Values from experiment

By experiment, one obtains for YNi2 (Fd-3m, C15 Laves, for Y-Y) a bond length of 3.11 Å.
By experiment, one obtains for NdBa2Cu3O6.85 (Pmmm, orthorhombic, Ba-O(3), for Ba-O) a bond length of 2.942 Å.